Laboratory data

formula, source, bond length [Å]
"Fe3W3C (Fe3W3C type, cF112, Fe(2)-W, shortest, for Fe-W)", experimental, 2.75
"UAuCu4 (F-43m, polycrystal, AuBe5 type, for U-Cu)", experimental, 2.94
"Pu5Rh3 (P4/ncc, Pu5Rh3 type, for Pu-Rh)", experimental, 2.86
"Cs2TeO3 (P321, three equal bonds, for Te-O)", experimental, 1.84
"Sm (for Sm-Sm, 298 K)", experimental, 3.587
"FeSO4 (Cmcm, NiSO4 type, shortest metal-oxygen distance in octahedron, for Fe-O)", experimental, 2.023
"K2NiAs2 (Cmcm, for Ni-As)", experimental, 2.356
"Al2TiO5 (pseudobrookite, shortest of several Al-O distances, for Al-O)", experimental, 1.84
"SnF2 (γ, shortest of several unequal bonds, for Sn-F)", experimental, 2.13
"AgAsS2 (smithite, Ag(I) site, shortest distance, for Ag-S)", experimental, 2.51
"NaCl (derived from density, for Na-Cl)", experimental, 2.82
"Ag3AsS3 (proustite, for Ag-S)", experimental, 2.45
"Na1.67Mg0.67Al10.33O17 (β″-alumina, Al(3)-O(4), octahedral site, for Al-O)", experimental, 1.947
"ZnCr2S4 (Fd-3m, spinel, for Zn-S)", experimental, 2.322
"Te4O9 (Te(IV) site, second of four bonds, for Te-O)", experimental, 1.902
"Sn (grey, for Sn-Sn)", experimental, 2.8